Laboratory data

composition, source, smallest direct gap [eV]
"CdO (Fm-3m, rock salt)", measured, 2.3